{"formula": "MoC (α)", "source": "lab-measured", "melting point [°C]": 2600}
{"formula": "UNi5 (cubic)", "source": "lab-measured", "melting point [°C]": 1300}
{"formula": "Cr", "source": "lab-measured", "melting point [°C]": 1920}
{"formula": "Tl2GeS3 (congruent)", "source": "lab-measured", "melting point [°C]": 490}
{"formula": "CuGaTe2 (I-42d, chalcopyrite)", "source": "lab-measured", "melting point [°C]": 870}
{"formula": "Na2ZrF6 (incongruent)", "source": "lab-measured", "melting point [°C]": 535}
{"formula": "Ti3Al (P63/mmc, D0_19)", "source": "lab-measured", "melting point [°C]": 1680}
{"formula": "As2O3 (Fd-3m, arsenolite)", "source": "lab-measured", "melting point [°C]": 275}
{"formula": "Cs", "source": "lab-measured", "melting point [°C]": 28}
{"formula": "Be (polycrystal, commercial purity, 98-99% Be, consolidated powder)", "source": "lab-measured", "melting point [°C]": 1280}
{"formula": "CrSi (cubic)", "source": "lab-measured", "melting point [°C]": 1480}
{"formula": "Al2O3 (hexagonal)", "source": "lab-measured", "melting point [°C]": 2050}
{"formula": "(NH3OH)HSO4", "source": "lab-measured", "melting point [°C]": 57}
{"formula": "CaLa2S4 (ceramic, described as glass-ceramic)", "source": "lab-measured", "melting point [°C]": 1810}
{"formula": "YVO4 (I41/amd, zircon type, Nd-doped, approximate)", "source": "lab-measured", "melting point [°C]": 1810}
{"formula": "GaPd2", "source": "lab-measured", "melting point [°C]": 1310}
{"formula": "Fe (Im-3m, bcc)", "source": "lab-measured", "melting point [°C]": 1540}
{"formula": "PbS (galena)", "source": "lab-measured", "melting point [°C]": 1120}
{"formula": "Gd2SnS5 (orthorhombic, incongruent)", "source": "lab-measured", "melting point [°C]": 1050}
{"formula": "Cu2CoSiSe4 (orthorhombic, incongruent)", "source": "lab-measured", "melting point [°C]": 839}
{"formula": "LiEu(SO4)2 (incongruent)", "source": "lab-measured", "melting point [°C]": 780}
{"formula": "KHSO4 (rhombic)", "source": "lab-measured", "melting point [°C]": 214}
{"formula": "Rb3ScF6", "source": "lab-measured", "melting point [°C]": 1120}
{"formula": "TiN (mean value)", "source": "lab-measured", "melting point [°C]": 2950}